Reported measurements

KFeSi3O8 (Fe-sanidine, 298 K) by measurement -> monoclinic angle β 116.1 °
Ca2SiO4 (powder, β (larnite), 298 K) by measurement -> monoclinic angle β 94.59 °
Ca10(Si2O7)2(SiO4)(OH)2Cl2 (rustumite) by measurement -> monoclinic angle β 104.35 °
PbSe2O5 (monoclinic) by measurement -> monoclinic angle β 90.33 °
RbHSO4 (I (paraelectric, monoclinic), 298 K) by measurement -> monoclinic angle β 120.92 °
Tl4S3 (monoclinic) by measurement -> monoclinic angle β 104 °
MgSeO4(H2O)6 by measurement -> monoclinic angle β 98.43 °
Na2Sb4O7 by measurement -> monoclinic angle β 149.4 °